Experimental results

Experiment gives CePt3Si (approximate, higher-Tc phase of inhomogeneous samples) a superconducting temperature of 0.75 K.

Experiment gives YBa2Cu4O8 (orthorhombic) a superconducting temperature of 80 K.

Experiments find that Ti76Nb22In2 (cold-deformed wire) has a superconducting temperature of 6.9 K.

Experiment gives MoS2 (1T', thick nanosheet) a superconducting temperature of 6.1 K.

Experiments find that Bi2Sr2CaCu2O8 (orthorhombic, unspecified oxygen excess delta) has a superconducting temperature of 75 K.

Experiments find that BaBi0.25Pb0.75O3 (maximum over the composition range) has a superconducting temperature of 13 K.

Experiments find that Al (crystalline state) has a superconducting temperature of 1.19 K.

Experiments find that Nb3Ge (zero resistance) has a superconducting temperature of 23.2 K.

Experiments find that Bi1.6Pb0.4Sr1.9La0.1CuO6 (zero resistance, as-grown, along c) has a superconducting temperature of 43.8 K.

Experiments find that CeCu2Si2 (polycrystal, very clean sample) has a superconducting temperature of 0.64 K.

Experiments find that LuRuB2 (oP16 (LuRuB2 type)) has a superconducting temperature of 9.86 K.

Experiments find that YBa2Cu3O7 (polycrystal, end of transition, onset 92 K) has a superconducting temperature of 90 K.

Experiment gives Sn (approximate value) a superconducting temperature of 3.8 K.

Experiment gives Nd1.85Ce0.15CuO3.95 a superconducting temperature of 20 K.

Experiments find that Rb3C60 (fcc) has a superconducting temperature of 30 K.

Experiments find that Mo0.6Re0.395 (Mo content uncertain by 0.05) has a superconducting temperature of 10.6 K.

Experiment gives La (dhcp) a superconducting temperature of 4.95 K.

Experiments find that N0.34Re has a superconducting temperature of 5 K.

Experiment gives Ba0.6K0.4BiO3 (K content approximate) a superconducting temperature of 31 K.

Experiment gives Bi2Sr2Ca2Cu3O10 (film, 2223, zero resistance, single-phase MOCVD film grown at 50 nm/h) a superconducting temperature of 73 K.

Experiment gives YbBa1.6Sr0.4Cu4O8 a superconducting temperature of 78 K.

Experiments find that LaC1.41 (I-43d, Pu2C3 type, highest in homogeneity range) has a superconducting temperature of 11 K.

Experiment gives HgBa2CuO4.08 (powder, Hg-1201, optimally doped) a superconducting temperature of 96 K.

Experiment gives Sc4Ge0.1C3 (nominal composition, germanium-stabilized scandium carbide) a superconducting temperature of 8 K.

Experiment gives YFe2SiC a superconducting temperature of 3.5 K.

Experiment gives SmRh4B4 (zero applied field) a superconducting temperature of 2.72 K.

Experiments find that Bi2Pd (Bi2Pd type, mC12) has a superconducting temperature of 1.7 K.

Experiment gives Tl2Ba2CaCu2O8 (Tl-2212, self-flux grown, nominal oxygen content) a superconducting temperature of 112 K.

Experiments find that Ba0.6K0.4Fe2As2 (approximate) has a superconducting temperature of 38 K.

Experiment gives CuBa2Ca2Cu3O8 (Cu-1223, oxygen excess of unstated delta) a superconducting temperature of 117 K.

Experiments find that Bi2Sr2Ca2Cu3O10 (oxygen content 10+x) has a superconducting temperature of 110 K.

Experiment gives Nb3Al (Pm-3n, β, Cr3Si type, approximate onset, broad transition, diffusion layer in Nb/Al/Nb tape annealed at 800 C) a superconducting temperature of 18 K.